Q: What Debye temperature has been measured for Bi (bulk, 300 K)?
A: 112 K.

Task: give the experimental result for Na (low temperature limit).
Answer: Debye temperature 158 K

Task: give the experimental result for Ge.
Answer: Debye temperature 374 K

Q: What Debye temperature has been measured for Cu (Bloch-Grüneisen fit to resistivity, resistivity)?
A: 333 K.

Task: give the experimental result for RbCl (Fm-3m, rock salt, elastic).
Answer: Debye temperature 161.5 K

Q: What Debye temperature has been measured for CuGaSe2 (I-42d, chalcopyrite)?
A: 275 K.

Q: What Debye temperature has been measured for CaO (Fm-3m, rock salt, Hill average from single-crystal constants, elastic, 298 K)?
A: 674.9 K.

Task: give the experimental result for CoSi (calculated from measured elastic constants, elastic).
Answer: Debye temperature 625 K

Q: What Debye temperature has been measured for RbCl?
A: 168.8 K.

Task: give the experimental result for Mg (Debye fit where heat capacity is half the Dulong-Petit value, calorimetric).
Answer: Debye temperature 318 K

Q: What Debye temperature has been measured for Tl (low temperature limit)?
A: 78.5 K.

Task: give the experimental result for CaMgSi2O6 (elastic, 298 K).
Answer: Debye temperature 662 K